For HfMo2, the energy gap is zero. The valence and conduction bands of Mo4Ru2Se8 are separated by about 1.3 eV.